{"formula": "CdTe (ceramic, at 3000 nm, hot-pressed)", "source": "measured", "refractive index": 2.69}